Laboratory data

SnO2 (PVT-grown, n = 6-8e17 cm-3 at room temperature, approximate maximum, Hall, 125 K) by measurement -> electron mobility 400 cm²/(V s)
GaAs (F-43m, zincblende, intrinsic, 77 K) by measurement -> electron mobility 160000 cm²/(V s)
Ce0.1Co4Sb12 (1.9e+20 carriers per cm³, filled skutterudite, nominal filling, 4.7% void occupancy found) by measurement -> electron mobility 15 cm²/(V s)
SiC (P63mc, 4H) by measurement -> electron mobility 1000 cm²/(V s)